formula & method & density [g/cm³] \\
\hline
NH4BF4 (orthorhombic, 288 K) & experiment & 1.871 \\
LiFePO4 (Pnma, olivine) & experiment & 3.6 \\
Ni0.49Mg0.43Fe0.08CO3 (gaspeite, calcite group) & experiment & 3.71 \\
O2 (solid, 55 K) & experiment & 1.33 \\
MnDy4Se7 (monoclinic, MnDy4S7 type) & experiment & 6.94 \\
Mg2SiO4 (Pnma, forsterite) & experiment & 3.22 \\
Na3AlF6 (cubic, high-temperature phase, stable above 565 C) & experiment & 2.77 \\
Sm (293 K) & experiment & 7.517 \\
Ba3Mn2Fe24O41 (Z-type, X-ray density) & experiment & 5.33 \\
K4Fe(CN)6(H2O)3 (monoclinic) & experiment & 1.89 \\
CeBr3 (undoped) & experiment & 5.2 \\
Al4(SO4)(OH)10(H2O)5 (basaluminite) & experiment & 2.12 \\
Fe2O3 (R-3c, hematite, given as specific gravity) & experiment & 5.26 \\
Cd2P2Se6 (rhombohedral, calculated from X-ray cell) & experiment & 5.2 \\
CuS (P63/mmc, hexagonal) & experiment & 4.681 \\
Sn (pure, from specific gravity) & experiment & 7.29 \\
Ca3Fe2(SiO4)3 (garnet, demantoid gem) & experiment & 3.85 \\
Rb2CdBi6Se11 (orthorhombic, from X-ray cell, 173 K) & experiment & 6.581 \\
In2O3 (Ia-3, bixbyite, theoretical density from the crystal structure) & experiment & 7.12 \\
MgI2(H2O)6 (calculated X-ray density) & experiment & 2.353 \\
U2AlCu9 (P63/mmc, MgZn2 type) & experiment & 9.02 \\
KBr (Fm-3m, NaCl structure, 295 K) & experiment & 2.7505 \\
Mo (drawn) & experiment & 10.3 \\
RaCl2 (monoclinic) & experiment & 4.91 \\
B4.3C & experiment & 2.52 \\
CaSiO3 (wollastonite, specific gravity of mineral) & experiment & 2.8 \\
PtFe (P4/mmm, tetraferroplatinum) & experiment & 15.07 \\
Fe2S3 (given as specific gravity) & experiment & 4.3 \\
NaNO3 (nitratine) & experiment & 2.29 \\
TiN (cubic (fcc)) & experiment & 5.4 \\
ZnS (300 K) & experiment & 4.079 \\
Tl2NaRhF6 (Fm-3m, powder, elpasolite) & experiment & 7 \\